SrCdSnS4's band gap is 2.05 eV. SrPd2Bi2 has no band gap: it is a metal.